Laboratory data

Experiments find that InP (298 K) has an electron mobility of 5000 cm²/(V s).

Experiment gives Si (Fd-3m, diamond, highest value obtained, drift, 300 K) an electron mobility of 1450 cm²/(V s).

Experiment gives Ga0.47In0.53As (film, 2e+14 carriers per cm³, nominally undoped n-type MOCVD epilayer on InP, nearly lattice-matched, Hall, 300 K) an electron mobility of 12000 cm²/(V s).

Experiment gives ZnS (F-43m, zincblende, typical moderately doped material, 300 K) an electron mobility of 165 cm²/(V s).

Experiments find that HgTe has an electron mobility of 16000 cm²/(V s).

Experiment gives ZnO (P63mc, wurtzite, bulk) an electron mobility of 200 cm²/(V s).

Experiment gives In0.52Ga0.48As (film, bulk layer, not intentionally doped, Hall, 300 K) an electron mobility of 9700 cm²/(V s).

Experiments find that CdTe (undoped, 300 K) has an electron mobility of 1050 cm²/(V s).

Experiment gives Si (high purity) an electron mobility of 1500 cm²/(V s).

Experiment gives C (Fd-3m, film, diamond, n-type, P-doped 7e16 cm-3, {111} CVD film, Hall, 298 K) an electron mobility of 660 cm²/(V s).

Experiment gives In0.53Ga0.47As (film, 2e+13 carriers per cm³, undoped, 3 um thick layer, 77 K) an electron mobility of 104000 cm²/(V s).

Experiment gives ZnS (undoped, 300 K) an electron mobility of 165 cm²/(V s).

Experiment gives Si (n-type, donor density below 1e14 cm-3, 200 K) an electron mobility of 3740 cm²/(V s).

Experiment gives Si (diamond, drift, 300 K) an electron mobility of 1450 cm²/(V s).

Experiments find that As0.02Se0.98 (amorphous, film, drift) has an electron mobility of 0.0006 cm²/(V s).

Experiment gives GaAs (semi-insulating, Cr-doped, Hall, 296 K) an electron mobility of 3700 cm²/(V s).

Experiments find that C (diamond, Hall, 500 K) has an electron mobility of 270 cm²/(V s).

Experiments find that Mg0.01Zn0.99O (P63mc, film, 2.4e+19 carriers per cm³, wurtzite, n-type, MOCVD film on sapphire) has an electron mobility of 9.3 cm²/(V s).

Experiments find that HgTe (film, approximate, 2.1 um MBE layer on CdTe(112)Te, Hall, 77 K) has an electron mobility of 100000 cm²/(V s).

Experiment gives SiC (P63mc, 4H, approximate, along c) an electron mobility of 1050 cm²/(V s).

Experiments find that CdSb (orthorhombic, 300 K) has an electron mobility of 250 cm²/(V s).

Experiment gives GaSb (F-43m, 6e+16 carriers per cm³, zincblende, n-type, Te-doped, 800 K) an electron mobility of 250 cm²/(V s).

Experiment gives GaAs (film, 3e+14 carriers per cm³, n-type, undoped MO-VPE layer, 77 K) an electron mobility of 68000 cm²/(V s).

Experiment gives Ti0.97Nb0.03O2 (I41/amd, film, 1.2e+21 carriers per cm³, anatase, epitaxial on SrTiO3(100), degenerate n-type) an electron mobility of 22 cm²/(V s).